{"formula": "SiC (4H, with SiO2, SiO2's edge is higher)", "source": "measured", "size of the conduction band offset [eV]": 2.5}
{"formula": "AlSb (with GaSb, AlSb's edge is higher)", "source": "measured", "size of the conduction band offset [eV]": 0.49}
{"formula": "HfO2 (film, ALD film, with GaN, HfO2's edge is higher)", "source": "measured", "size of the conduction band offset [eV]": 1.5}
{"formula": "CdTe ((001) face, average, CdTe(001) on GaAs(001), with GaAs)", "source": "measured", "size of the conduction band offset [eV]": 0.03}
{"formula": "Al2O3 (film, ALD Al2O3 on PLD film, type I, with (Al0.35Ga0.65)2O3, Al2O3's edge is higher)", "source": "measured", "size of the conduction band offset [eV]": 1.27}
{"formula": "GaSb (with InAs, GaSb's edge is higher, 300 K)", "source": "measured", "size of the conduction band offset [eV]": 0.88}
{"formula": "Ge (n-N isotype heterojunction, with Si)", "source": "measured", "size of the conduction band offset [eV]": 0.15}
{"formula": "Ga0.47In0.53As (lattice-matched on InP, with Al0.48In0.52As, Al0.48In0.52As's edge is higher)", "source": "measured", "size of the conduction band offset [eV]": 0.51}
{"formula": "In0.53Ga0.47As (lattice-matched to InP, with In0.52Al0.48As, In0.52Al0.48As's edge is higher)", "source": "measured", "size of the conduction band offset [eV]": 0.52}
{"formula": "GaN ((0001) face, InN on GaN(0001), with InN)", "source": "measured", "size of the conduction band offset [eV]": 2.22}
{"formula": "La2O3 (film, with Si, La2O3's edge is higher)", "source": "measured", "size of the conduction band offset [eV]": 2.3}
{"formula": "SiC (P63mc, (0001) face, 6H, with SiO2, SiO2's edge is higher)", "source": "measured", "size of the conduction band offset [eV]": 2.95}
{"formula": "HfO2 (film, ALD film at 200 °C, interfacial oxides present, with In0.53Ga0.47As)", "source": "measured", "size of the conduction band offset [eV]": 1.8}
{"formula": "Si (between n-type hydrogenated amorphous Si (a-Si:H) and p-type crystalline Si; approximate, with Si)", "source": "measured", "size of the conduction band offset [eV]": 0.15}
{"formula": "GaAs0.5Sb0.5 (film, with In0.52Ga0.48As, 4.2 K)", "source": "measured", "size of the conduction band offset [eV]": 0.36}
{"formula": "HfO2 (film, MBE oxide on nitridated Ge, with Ge, HfO2's edge is higher)", "source": "measured", "size of the conduction band offset [eV]": 2.2}
{"formula": "AlN ((0001) face, with GaN)", "source": "measured", "size of the conduction band offset [eV]": 2.05}
{"formula": "Al2O3 (film, (100) face, ALD film on S-passivated n-GaAs, with GaAs, Al2O3's edge is higher)", "source": "measured", "size of the conduction band offset [eV]": 2.09}
{"formula": "Ga2O3 (Al2O3 by PVD, with Al2O3, Al2O3's edge is higher)", "source": "measured", "size of the conduction band offset [eV]": 3.16}
{"formula": "SiO2 (with Si, SiO2's edge is higher)", "source": "measured", "size of the conduction band offset [eV]": 3.2}
{"formula": "CdS ((110) face, crystalline CdS on InP(110), with InP, CdS's edge is higher)", "source": "measured", "size of the conduction band offset [eV]": 0.3}
{"formula": "SiO2 (amorphous, film, tunnelling barrier from n+ poly-Si gate, with Si, SiO2's edge is higher)", "source": "measured", "size of the conduction band offset [eV]": 3.2}
{"formula": "Lu2O3 (film, oxide grown by ALD, with GaAs, Lu2O3's edge is higher)", "source": "measured", "size of the conduction band offset [eV]": 2.1}
{"formula": "Al2O3 (film, ALD Al2O3 on PLD film, type I, with (Al0.2Ga0.8)2O3, Al2O3's edge is higher)", "source": "measured", "size of the conduction band offset [eV]": 1.57}
{"formula": "Al2O3 (plasma oxidation of Al, with Al0.3Ga0.7N, Al2O3's edge is higher)", "source": "measured", "size of the conduction band offset [eV]": 2.1}
{"formula": "InP (with In0.53Ga0.47As, 298 K)", "source": "measured", "size of the conduction band offset [eV]": 0.271}
{"formula": "Lu2O3 (film, oxide grown by ALD, with Ge, Lu2O3's edge is higher)", "source": "measured", "size of the conduction band offset [eV]": 2.1}
{"formula": "In0.52Al0.48As (with In0.53Ga0.47As, 298 K)", "source": "measured", "size of the conduction band offset [eV]": 0.5}
{"formula": "ZrO2 (amorphous, film, with Si, ZrO2's edge is higher)", "source": "measured", "size of the conduction band offset [eV]": 1.7}
{"formula": "GaN (with Gd2O3)", "source": "measured", "size of the conduction band offset [eV]": 1.6}
{"formula": "ZnO (film, derived from measured valence offset and band gaps, with ZnS, ZnS's edge is higher, 298 K)", "source": "measured", "size of the conduction band offset [eV]": 2.15}
{"formula": "WSe2 (between bilayer and monolayer of the same compound, lateral homojunction, with WSe2)", "source": "measured", "size of the conduction band offset [eV]": 0.15}